Laboratory data

HgS (metacinnabar (α', cubic)) was studied experimentally, and its density equals 7.7 g/cm³.
SiO2 (amorphous, film, CVD from SiCl2H2 + N2O at 900 C, contains chlorine) was studied experimentally, and its density equals 2.2 g/cm³.
As measured, NaAl11O17 (beta alumina) is found to have a density of 3.2 g/cm³.
As measured, Mg0.6Fe0.4SiO3 (orthopyroxene) is found to have a density of 3.5 g/cm³.